Values from experiment

- PbTe (300 K): heat capacity (lab-measured) 50.2 J/(mol K)
- W (listed as c_v, 293 K): heat capacity (lab-measured) 24.6 J/(mol K)